Measured properties

As measured, Si (intrinsic, neutral-vacancy term, for Sb) is found to have a diffusion prefactor D0 of 0.21 cm²/s. NaCl (for Na) was studied experimentally, and its diffusion prefactor D0 equals 18 cm²/s. As measured, Cu (for Ge, 975 to 1289 K) is found to have a diffusion prefactor D0 of 0.397 cm²/s. Ge (apparent diffusivity, dissociative mechanism, for Au) was studied experimentally, and its diffusion prefactor D0 equals 225 cm²/s. Cu (fcc, for Ge) was studied experimentally, and its diffusion prefactor D0 equals 0.2 cm²/s. As measured, NaCl (for Na, 623 to 823 K) is found to have a diffusion prefactor D0 of 1.6e-06 cm²/s. As measured, Ti (Im-3m, β, above about 1200 C, for Ni) is found to have a diffusion prefactor D0 of 20 cm²/s. CaAl2Si2O8 (anorthite, dry, for O) was studied experimentally, and its diffusion prefactor D0 equals 9e-06 cm²/s.